composition & method & Young's modulus [GPa] \\
\hline
Si (diamond structure, along [110], 298 K) & experiment & 169 \\
Ti (film, layer in graded coating) & experiment & 140 \\
Bi (approximate) & experiment & 34 \\
BaTiO3 (ceramic) & experiment & 113.8 \\